Reported measurements

composition & method & zone-centre TO phonon [THz] \\
\hline
Ni0.7Co0.3O (branch presumed to be TO phonon, 4.2 K) & experiment & 11.8 \\
Si & experiment & 15.69 \\
ZnSe & experiment & 6.12 \\
AlP & experiment & 13.2 \\
GaP (given as lowest phonon mode) & experiment & 11 \\
GaP (cubic) & experiment & 10.97 \\